HfC (film, fcc) | experimental | density 13 g/cm³
Fe (298 K) | experimental | density 7.9 g/cm³
AgPbSb3S6 (Pmma, andorite) | experimental | density 5.4 g/cm³
CaSiO2.5(OH)(H2O)0.5 (Fdd2, suolunite, X-ray density) | experimental | density 2.7 g/cm³
LaC2 (I4/mmm, CaC2 type) | experimental | density 5.3 g/cm³
PrMn2O5 (Pbam) | experimental | density 5.9 g/cm³
Pu (monoclinic, 293 K) | experimental | density 20 g/cm³
MgCl2 (hexagonal) | experimental | density 2.3 g/cm³
Na2CO3(H2O)10 (293 K) | experimental | density 1.5 g/cm³
Gd2LuAl2Ga3O12 (Ia-3d, garnet, Ce-doped, 1 at%) | experimental | density 6.9 g/cm³
Cu (Fm-3m, specific gravity of mineral) | experimental | density 8.9 g/cm³
TaC (Fm-3m, NaCl type) | experimental | density 14 g/cm³
Na90Ca36K18(Si108Al108O432)(SO4)36(H2O)6 (kircherite, calculated from X-ray cell) | experimental | density 2.4 g/cm³
Sn (β, tetragonal, 293 K) | experimental | density 7.3 g/cm³
NbN (ε, hexagonal) | experimental | density 8.4 g/cm³
Al (99.4% purity, rolled or drawn) | experimental | density 2.7 g/cm³
CaMgSi2O6 (monoclinic) | experimental | density 3.3 g/cm³
ZnS (P63mc, wurtzite, 300 K) | experimental | density 4 g/cm³
Cr (cubic, 298 K) | experimental | density 7.2 g/cm³
FeO(OH) (Cmcm, lepidocrocite, calculated from lattice constants) | experimental | density 4 g/cm³
SiO2 (melanophlogite (cubic), 293 K) | experimental | density 2 g/cm³
Mg0.86Fe0.14SiO3 (orthopyroxene (bronzite)) | experimental | density 3.3 g/cm³
CuInSe2 | experimental | density 5.8 g/cm³
GdCo3 | experimental | density 9.3 g/cm³